Laboratory data

composition, source, melting point [K]
PuF6, experimental, 325
SrFe12O19 (M-type), experimental, 1692
H2S (cubic), experimental, 187.61
TaB2 (approximate), experimental, 3272
Yb2SiO5, experimental, 2220
HI, experimental, 222.4
CsPb(P3O9), experimental, 814
KZnF3 (perovskite), experimental, 1143
GeHCl3, experimental, 202.05
TiO2, experimental, 2093
Ga2O3, experimental, 2079
CrSi2 (two alternative values given), experimental, 1748
FeBr2 (hexagonal crystals), experimental, 964.15
Mo2C, experimental, 2843
P4N4Br8 (cyclic tetramer), experimental, 475
YbBr2, experimental, 945
Dy2O3, experimental, 2583
Er, experimental, 1802
"BaO (cubic, approximate)", experimental, 2293
V2O4 (I), experimental, 1815
"Na2SO4(H2O)10 (mirabilite, incongruent)", experimental, 305.53
HfB2, experimental, 3520
Ar (cubic closest-packed), experimental, 83
FeB, experimental, 1923